compound	refractive index (experimental)
LiYF4 (average index)	1.46
ZnTe (at 700 nm, cubic (-43m))	2.91
ZnS (at 589.3 nm, 293 K)	2.37
SiO2 (at 589 nm, high-temperature quartz, high-temperature form, along c)	1.54
AgBr (Fm-3m, at 436 nm, rock-salt)	2.363
KMg2B11O19(H2O)9 (at 589 nm, kaliborite, greatest principal value)	1.55
PbCO3 (at 589 nm, orthorhombic, greatest principal value, 298 K)	2.078
GaAs (at 1060 nm, zincblende)	3.5
CaMgB6O8(OH)6(H2O)3 (at 589 nm, hydroboracite, anisotropic crystal)	1.53
Ca4Mn4(SiO4)5(H2O)4 (at 589 nm, orientite, greatest principal value)	1.795
ThSiO4 (at 589 nm, middle principal value)	1.9
LiNbO3 (at 532 nm, in the basal plane)	2.33
CsAl4Be4B11O25(OH)4 (at 589 nm, rhodizite)	1.694
(NH4)3B15O20(OH)8(H2O)4 (C2/c, at 589 nm, ammonioborite, least principal value)	1.47
NaCl (at 333.3 nm)	1.589
LiYF4 (at 1064 nm, Nd-doped laser crystal, in the basal plane)	1.448